Laboratory data

| formula | microindentation hardness [GPa], measured |
|---|---|
| Ni (film, electrodeposited from sulfamate bath at 3 A/dm2, 14-16 um thick, no additives) | 2.5294 |
| Ta3B2 (tetragonal) | 27.7 |
| Si3N4 | 16.9 |
| W2B5 (load 1 N, 298 K) | 24.5 |
| NbB2 | 25.48 |
| Ca5(PO4)3F (apatite) | 5.43 |
| TaSi2 | 14 |
| Mo5Si3 (load 1.0 N, 293 K) | 11.7 |
| SiO2 (amorphous, glass) | 8.9 |
| SnO2 (cassiterite, load 0.49 N) | 13.534 |
| MoB (tetragonal) | 15.7 |
| Lu2O3 (ceramic) | 12.5 |
| Si0.67CN0.8 (amorphous, polymer-derived, load 250 mN, approximate) | 13 |
| TiN (film, cubic, approximate value, sputtered coating with 50 at% N) | 27 |
| B4C (ceramic) | 49 |
| Nb2O5 | 7.4 |
| NiSi (load 0.2 N, 293 K) | 4 |
| ZnSnSb2 (F-43m, sphalerite) | 2.5 |
| SiC | 26 |
| WC (ceramic) | 22 |
| NbSi2 (load 0.5 N) | 10.5 |
| UB12 (load 1 N, 298 K) | 25.8 |
| B4C (ceramic) | 44 |
| VB2 | 21.07 |
| Ta (polycrystal, Berkovich indenter, 2 N load) | 1.35 |
| TiSi2 | 8.7 |
| Mg3Si4O10(OH)2 (talc) | 0.14 |
| Cd0.9Zn0.1Te | 0.45 |
| Cu2GeS3 (high-temperature phase) | 4.55 |
| ZnSnP2 (I-42d, chalcopyrite) | 6.5 |
| Cu (polycrystal, electropolished, low defect density, commercial-purity copper M1) | 0.65 |